By experiment, one obtains for MgO (Fm-3m, (100) face, periclase, in liquid nitrogen) a surface energy of 1.2 J/m².
By experiment, one obtains for Si ((100) face) a surface energy of 1.4 J/m².
By experiment, one obtains for C (Fd-3m, (111) face, diamond, fracture surface energy from cleavage) a surface energy of 5.5 J/m².
By experiment, one obtains for SrF2 (Fm-3m, fluorite) a surface energy of 0.26 J/m².
Measurements on LiF ((100) face, authors' chosen value, in liquid nitrogen, 77 K) yield a surface energy of 0.34 J/m².
By experiment, one obtains for BaF2 ((111) face, fracture energy) a surface energy of 0.35 J/m².
By experiment, one obtains for MgO ((100) face, 77 K) a surface energy of 1.5 J/m².